When PbF2 is measured, the formation enthalpy is -156 kcal/mol.

Researchers measured UBe13 (298 K) and found that its formation enthalpy is -39 kcal/mol.